Laboratory data

Xe4MnF28 by measurement -> Curie-Weiss temperature -12 K
YbNiB4 (in the basal plane) by measurement -> Curie-Weiss temperature -159 K
CsFeF4 (α, high-temperature fit) by measurement -> Curie-Weiss temperature -390 K
V3O7 (C2/c, uncertainty 5 K, V2O5 susceptibility subtracted) by measurement -> Curie-Weiss temperature 10 K
SmRh4B4 (CeCo4B4 type) by measurement -> Curie-Weiss temperature -1.93 K
Tb2NiB10 (Pbam) by measurement -> Curie-Weiss temperature -27 K
Fe2Si2O6 (Pbca, orthoferrosilite) by measurement -> Curie-Weiss temperature 27.4 K
HoCu4Al (P6/mmm, CaCu5 type) by measurement -> Curie-Weiss temperature 12 K
SrRu0.6Ti0.4O3 (polycrystal) by measurement -> Curie-Weiss temperature 139 K
ZnFe2O4 (Fd-3m, spinel, approximate value) by measurement -> Curie-Weiss temperature 100 K
CsMn0.5Co0.5F3 (from parallel susceptibility, along c) by measurement -> Curie-Weiss temperature -10 K
PbCuTe2O6 by measurement -> Curie-Weiss temperature -22 K
EuZn5 (P6/mmm, CaCu5 type) by measurement -> Curie-Weiss temperature -18 K
Cs2NaDyCl6 (fit 11-90 K) by measurement -> Curie-Weiss temperature -4.07 K
KMnCrF6 (tetragonal) by measurement -> Curie-Weiss temperature -20.6 K
YbNi2B2C (Curie-Weiss fit above 150 K, in the basal plane) by measurement -> Curie-Weiss temperature -191 K
CsEuF3 by measurement -> Curie-Weiss temperature -5 K
Tl2MnF5(H2O) (Curie-Weiss fit, high-temperature region) by measurement -> Curie-Weiss temperature -470 K
Sm3S4 (from low-temperature fit including crystal-field and Van Vleck terms) by measurement -> Curie-Weiss temperature -1 K
Ce (P63/mmc, β, polycrystal or average) by measurement -> Curie-Weiss temperature -41 K
TbSb by measurement -> Curie-Weiss temperature -14 K
BiCr0.3Ga0.7O3 (R3c, fit 150-400 K) by measurement -> Curie-Weiss temperature -73.3 K
Er2(SO4)3(H2O)8 by measurement -> Curie-Weiss temperature -1.9 K
Ag0.8707Mn0.1293 (approximate high-temperature Curie-Weiss fit, 643 to 953 K) by measurement -> Curie-Weiss temperature 37 K